In the laboratory, AlSb (cubic) shows a zone-centre LO phonon of 340 cm⁻¹.
In the laboratory, AlN (P63mc, wurtzite, A1, 300 K) shows a zone-centre LO phonon of 889.1 cm⁻¹.
According to lab measurements, CdS (wurtzite, E1, 77 K) has a zone-centre LO phonon of 306.9 cm⁻¹.
According to lab measurements, KBr has a zone-centre LO phonon of 159 cm⁻¹.
According to lab measurements, Si (Fd-3m, TO and LO equal) has a zone-centre LO phonon of 520.2 cm⁻¹.
According to lab measurements, CdS (wurtzite, A1, along c) has a zone-centre LO phonon of 306 cm⁻¹.
In the laboratory, ZnO (P63mc, wurtzite, E1, in the basal plane, 298 K) shows a zone-centre LO phonon of 588 cm⁻¹.
In the laboratory, InSb (300 K) shows a zone-centre LO phonon of 190 cm⁻¹.
According to lab measurements, Ga0.52In0.48P (F-43m, film, zincblende, InP-like mode, random alloy) has a zone-centre LO phonon of 362 cm⁻¹.
According to lab measurements, GaSb has a zone-centre LO phonon of 233 cm⁻¹.
In the laboratory, HgTe (F-43m, zincblende, 300 K) shows a zone-centre LO phonon of 131 cm⁻¹.
According to lab measurements, KBr (200 K) has a zone-centre LO phonon of 163 cm⁻¹.
According to lab measurements, KBr (Fm-3m, NaCl type) has a zone-centre LO phonon of 160 cm⁻¹.
According to lab measurements, CdS (wurtzite, A1, 77 K) has a zone-centre LO phonon of 303.6 cm⁻¹.
According to lab measurements, ZnS (zincblende) has a zone-centre LO phonon of 350 cm⁻¹.
In the laboratory, Si (Fd-3m, diamond, 298 K) shows a zone-centre LO phonon of 521 cm⁻¹.